UO2 (for O, 923 to 1520 K) was studied experimentally, and its activation energy of diffusion equals 247 kJ/mol.
CoO (for Co, 1173 to 1623 K) was studied experimentally, and its activation energy of diffusion equals 158.3 kJ/mol.
As measured, Nb (for Co, 1580 to 1920 K) is found to have an activation energy of diffusion of 275 kJ/mol.
CoO (nominally dry, for O) was studied experimentally, and its activation energy of diffusion equals 397 kJ/mol.
As measured, Li2SO4 (high-temperature phase I, fcc sulphate lattice, 6Li tracer self-diffusion, for Li) is found to have an activation energy of diffusion of 43 kJ/mol.
TiB (along whisker axis, for B) was studied experimentally, and its activation energy of diffusion equals 190.4 kJ/mol.
As measured, Ge (for Pb, 1000 to 1200 K) is found to have an activation energy of diffusion of 348 kJ/mol.
As measured, Ti (beta, first of two exponential terms, for P, 1218 to 1873 K) is found to have an activation energy of diffusion of 101 kJ/mol.